Laboratory data

[experimental] Nd2Fe17N2.6 (18f site, 12-fold magnetic subgroup, for Fe, 85 K): hyperfine field = 300 kOe
[experimental] Pr2Fe17N2.6 (9d site average, for Fe, 85 K): hyperfine field = 374 kOe
[experimental] Rh2FeSn (Heusler, for Sn, 293 K): hyperfine field = 51.5 kOe
[experimental] Fe2(SO4)3 (monoclinic, Fe(1) site, for Fe, 4.2 K): hyperfine field = 550 kOe
[experimental] CuFeS2 (I-42d, chalcopyrite, for Fe, 80 K): hyperfine field = 365 kOe
[experimental] Fe (bulk value, for Fe, 4.2 K): hyperfine field = 340 kOe
[experimental] Mn2Sb (lower-frequency line of two, for Mn, 82 K): hyperfine field = 119.6 kOe
[experimental] Fe4N (corner Fe_A site, for Fe, 298 K): hyperfine field = 340.6 kOe
[experimental] LuFeO3 (supertransferred field at dilute Sn4+ impurity, 0 K value, for Sn): hyperfine field = 160 kOe
[experimental] Fe2(SO4)3 (saturation value, rounded to 10 kG, for Fe): hyperfine field = 550 kOe
[experimental] Fe3O4 (magnetite, octahedral B site, magnetite in rust formed in chloride solution, for Fe): hyperfine field = 459 kOe
[experimental] GdNi3 (hexagonal site, for Gd, 4.2 K): hyperfine field = 138 kOe
[experimental] Fe (dilute Co solute in Fe host, for Co, 0 K): hyperfine field = 286 kOe
[experimental] Ni74Fe26 (Ni3Fe-type ordered, Fe on Fe sites, for Fe): hyperfine field = 274 kOe
[experimental] Fe2.5Mn0.5Si (A,C site, second of three resolved fields, for Fe, 77 K): hyperfine field = 160 kOe
[experimental] Fe0.9824C0.0176 (martensite, Fe without nn or nnn C, for Fe, 298 K): hyperfine field = 330 kOe
[experimental] Ni2MnSb (Fm-3m, L21, dilute 1% Sn-119 dopant, positive sign, for Sn, 77 K): hyperfine field = 53 kOe
[experimental] RbFeSe2 (low temperature, for Fe): hyperfine field = 216 kOe
[experimental] Fe2MnSi ((A,C) site, for Mn): hyperfine field = 28 kOe
[experimental] Cr2O3 (for Cr, 1.6 K): hyperfine field = 292.7 kOe
[experimental] EuSe (Fm-3m, rock-salt, saturation value, Eu2+, Eu-151, for Eu): hyperfine field = 286 kOe
[experimental] Mn2CoSn (polycrystal, B2, first peak of distribution, disordered alloy, for Sn, 50 K): hyperfine field = 120 kOe
[experimental] Yb2O2S (for Yb, 1.3 K): hyperfine field = 1683 kOe
[experimental] Fe3(PO4)2(OH)2(H2O)6 (ferrostrunzite, Fe3+ at Fe(1) or Fe(2) site, component S1, for Fe, 5 K): hyperfine field = 482 kOe
[experimental] GdAu2Si2 (for Gd, 4.1 K): hyperfine field = 261 kOe
[experimental] Pd2MnSn (average field at the Z site, for Sn, 100 K): hyperfine field = 35 kOe
[experimental] Co (hcp, at dilute 57Fe probe nuclei in cobalt, rounded value, for Fe): hyperfine field = 310 kOe
[experimental] Fe3O4 (orthorhombic, octahedral B site, Fe3+, for Fe, 85 K): hyperfine field = 510 kOe
[experimental] Nd2Fe17N2.6 (9d site, 6-fold magnetic subgroup, for Fe, 85 K): hyperfine field = 383 kOe
[experimental] Fe0.942C0.058 (martensite, Fe nearest neighbour to octahedral C, for Fe, 298 K): hyperfine field = 267 kOe
[experimental] Co1.21Fe1.68Sb0.12O4 (spinel, octahedral site, mean of distribution, for Sb, 100 K): hyperfine field = 165 kOe
[experimental] Fe3B (I-4, body-centered tetragonal, Fe3P type, Fe I (8g) site, at 4.2 or 77 K, for Fe): hyperfine field = 305 kOe